Reported measurements

[lab-measured] Ba0.5Sr0.5Nb2O6 (at 632.8 nm, effective (ne/no)^3 r33 - r13, at 1 MHz): Pockels coefficient = 76 pm/V
[lab-measured] LiTaO3 (r13, 303 K): Pockels coefficient = 5.7 pm/V
[lab-measured] KH2PO4 (at 633 nm, tetragonal, r41, unclamped (low frequency)): Pockels coefficient = 8 pm/V
[lab-measured] KNbO3 (at 633 nm, r42, unclamped (low frequency)): Pockels coefficient = 380 pm/V
[lab-measured] KH2AsO4 (r63, unclamped, 546-633 nm): Pockels coefficient = 10.9 pm/V
[lab-measured] ZnTe (at 590 nm, r41, unclamped): Pockels coefficient = 4.45 pm/V
[lab-measured] KNbO3 (at 632.8 nm, r42, clamped, 298 K): Pockels coefficient = 360 pm/V
[lab-measured] LiTaO3 (at 633 nm, r13, unclamped (low frequency)): Pockels coefficient = 8.4 pm/V
[lab-measured] RbH2AsO4 (r63, unclamped): Pockels coefficient = 13 pm/V
[lab-measured] Ba2NaNb5O15 (r33, unclamped): Pockels coefficient = 48 pm/V
[lab-measured] LiTaO3 (r13, congruent composition, approximate): Pockels coefficient = 8.4 pm/V
[lab-measured] RbH2AsO4 (at 550 nm, r41, unclamped): Pockels coefficient = 13.5 pm/V
[lab-measured] Li2B4O7 (r51): Pockels coefficient = -1.24 pm/V
[lab-measured] KNbO3 (orthorhombic mm2, r33): Pockels coefficient = 64 pm/V
[lab-measured] KNbO3 (at 633 nm, r13, unclamped, ferroelectric mm2 phase): Pockels coefficient = 28 pm/V
[lab-measured] Ba0.25Sr0.75Nb2O6 (at 632.8 nm, effective (ne/no)^3 r33 - r13, at 1 MHz): Pockels coefficient = 640 pm/V
[lab-measured] RbTiOPO4 (at 632.8 nm, r33, unclamped, 298 K): Pockels coefficient = 33 pm/V
[lab-measured] GaAs (r14, clamped): Pockels coefficient = 1.5 pm/V
[lab-measured] PbTiO3 (r13, clamped): Pockels coefficient = 13.8 pm/V
[lab-measured] NH4H2PO4 (at 633 nm, r41): Pockels coefficient = 23.4 pm/V
[lab-measured] Li2B4O7 (at 633 nm, tetragonal, r51, unclamped): Pockels coefficient = -0.11 pm/V
[lab-measured] Sr0.25Ba0.75Nb2O6 (at 633 nm, tungsten bronze, effective rc = r33-(no/ne)^3 r13, clamped): Pockels coefficient = 41 pm/V
[lab-measured] GaAs (r41, clamped, magnitude only): Pockels coefficient = 1.5 pm/V
[lab-measured] LiTaO3 (at 632.8 nm, r33, unclamped, congruent Li/Ta=0.946): Pockels coefficient = 30 pm/V